{"formula": "CsI (Na- or Tl-activated)", "source": "lab-measured", "density [g/cm³]": 4.51}
{"formula": "AlN (ceramic, sintered substrate with a few % sintering aid)", "source": "lab-measured", "density [g/cm³]": 3.3}
{"formula": "Hg2I2 (I4/mmm, tetragonal)", "source": "lab-measured", "density [g/cm³]": 7.7}
{"formula": "RbHoSiS4 (orthorhombic, calculated from X-ray cell)", "source": "lab-measured", "density [g/cm³]": 3.825}
{"formula": "Si3N4 (ceramic, α and β mixture, hot isostatically pressed, Mg, Fe, Al, W impurities)", "source": "lab-measured", "density [g/cm³]": 3.25}
{"formula": "ThSiO4 (thorite, 298 K)", "source": "lab-measured", "density [g/cm³]": 6.669}
{"formula": "Ag (pure)", "source": "lab-measured", "density [g/cm³]": 10.5}
{"formula": "U (Im-3m, γ, bcc, 1173 K)", "source": "lab-measured", "density [g/cm³]": 17.91}
{"formula": "Fe6.78S8 (Imm2, pyrrhotite-4C, X-ray density, 100 K)", "source": "lab-measured", "density [g/cm³]": 4.611}
{"formula": "Cr2O3 (hexagonal, 298 K)", "source": "lab-measured", "density [g/cm³]": 5.22}
{"formula": "LiHf2(PO4)3 (directly measured density)", "source": "lab-measured", "density [g/cm³]": 4.34}
{"formula": "BaHCl (P4/nmm, PbClF type, 298 K)", "source": "lab-measured", "density [g/cm³]": 4.08}
{"formula": "Cu2GeCr6Se12 (tetragonal, experimental density)", "source": "lab-measured", "density [g/cm³]": 5.47}
{"formula": "K2Fe(SO4)2(H2O)6", "source": "lab-measured", "density [g/cm³]": 2.169}
{"formula": "Fe2O3 (Fd-3m, maghemite (defect spinel))", "source": "lab-measured", "density [g/cm³]": 4.88}
{"formula": "Pu (δ', tetragonal, 738 K)", "source": "lab-measured", "density [g/cm³]": 15.99}
{"formula": "SiO2 (amorphous, quartz fibre)", "source": "lab-measured", "density [g/cm³]": 2.2}
{"formula": "Be3Al2Si6O18 (beryl, natural emerald, trace Cr, Burbar Colombia)", "source": "lab-measured", "density [g/cm³]": 2.7}
{"formula": "H4Re2O9", "source": "lab-measured", "density [g/cm³]": 4.87}
{"formula": "Rb2MnF6 (P63mc, hexagonal, K2MnF6 type)", "source": "lab-measured", "density [g/cm³]": 3.98}
{"formula": "Rh (initial density of shock-test sample)", "source": "lab-measured", "density [g/cm³]": 12.428}
{"formula": "Mn5O8 (C2/m, monoclinic, 293 K)", "source": "lab-measured", "density [g/cm³]": 4.85}
{"formula": "MnO (Fm-3m, halite structure, calculated from X-ray cell)", "source": "lab-measured", "density [g/cm³]": 5.365}
{"formula": "ZnSO4(H2O)6 (C2/c, bianchite)", "source": "lab-measured", "density [g/cm³]": 2.031}